Reported measurements

In the laboratory, Al2O3(H2O) (Pnma, diaspore, 298 K) shows a formation enthalpy of -1998.9 kJ/mol.
According to lab measurements, Ag8GeS6 (298 K) has a formation enthalpy of -310 kJ/mol.
In the laboratory, Tm2O3 (298 K) shows a formation enthalpy of -1888.7 kJ/mol.
In the laboratory, NiSO4 (298 K) shows a formation enthalpy of -871 kJ/mol.
According to lab measurements, NiSe2 has a formation enthalpy of -108.78 kJ/mol.
According to lab measurements, CeSi2 (298 K) has a formation enthalpy of -188.28 kJ/mol.
According to lab measurements, Ag7SnSe5Br (extrapolated from 210-250 C, 298 K) has a formation enthalpy of -404.2 kJ/mol.
In the laboratory, NbB2 (298 K) shows a formation enthalpy of -251 kJ/mol.
According to lab measurements, BaO2 (298 K) has a formation enthalpy of -634 kJ/mol.
In the laboratory, Ti5Si3 (hexagonal) shows a formation enthalpy of -579.9 kJ/mol.
In the laboratory, TiC (298.15 K) shows a formation enthalpy of -184.1 kJ/mol.
According to lab measurements, Ca(NO3)2(H2O)4 (298 K) has a formation enthalpy of -2131.3 kJ/mol.
In the laboratory, Co2P (Pnma, anti-PbCl2 type, from red phosphorus) shows a formation enthalpy of -179.9 kJ/mol.
According to lab measurements, UO2FOH(H2O) (298.15 K) has a formation enthalpy of -1894.5 kJ/mol.
According to lab measurements, TiC (Fm-3m, NaCl type, 298 K) has a formation enthalpy of -184.1 kJ/mol.
In the laboratory, PdTe2 (298.15 K) shows a formation enthalpy of -75.75 kJ/mol.